Researchers measured GaAs (bulk section of profile, for Au, 1013 to 1298 K) and found that its activation energy of diffusion is 1 eV.

Researchers measured VH0.5 (β, hydrogen jumps in hydride, for H) and found that its activation energy of diffusion is 0.41 eV.